What is the gap of PdSn2? It has none, as it is a metal.

Palladium diantimonide (PdSb2) has no gap: it is a metal.